| formula | zone-centre LO phonon [cm⁻¹], experimental |
|---|---|
| CuCl (F-43m, zincblende) | 207 |
| AlN (wurtzite, A1, 325 nm excitation, 298 K) | 887 |
| InSb | 191 |
| CdS (P63mc, wurtzite, A1, along c, 25 K) | 305 |
| SiC (F-43m, 3C, strain-free) | 973 |
| CuI (F-43m, zinc blende, 190 K) | 147 |
| Si (unstrained, Si-Si line) | 520 |
| InSb | 197 |
| InN (wurtzite, A1, 80 K) | 597 |
| Ga0.496In0.504P (film, GaP-like mode, partially ordered alloy, 298 K) | 386 |
| ZnO (P63mc, wurtzite, E1) | 584 |
| FeO (Fm-3m, B1 (NaCl), wüstite, approximate value, slightly nonstoichiometric FeO1-x, 298 K) | 530 |